Experiments find that Zr0.852Y0.148O1.926 (independent of oxygen pressure, 1 to 1e-15 atm, for O) has an activation energy of ionic conduction of 17 kcal/mol.

Experiment gives KHF2 (β, above the α-β transition at 196 °C, for H) an activation energy of ionic conduction of 19.8 kcal/mol.

Experiment gives AgAl11O17 (β-alumina, for Ag, in the basal plane) an activation energy of ionic conduction of 3.98 kcal/mol.

Experiment gives LiAl11O17 (P63/mmc, beta alumina, high-temperature region, from fit of conductivity times T, for Li, 453 to 1073 K) an activation energy of ionic conduction of 8.56 kcal/mol.

Experiments find that Al2O3 (cation defect mobility, oxidizing conditions, for Al) has an activation energy of ionic conduction of 57 kcal/mol.

Experiments find that Na2Ca2Si3O9 (polycrystal, devitrified glass, possible residual glass, for Na, 743 to 1173 K) has an activation energy of ionic conduction of 26.2 kcal/mol.